{"formula": "DyCu2In (Fm-3m, L2_1 Heusler)", "source": "measured", "magnetic order": "antiferromagnetic"}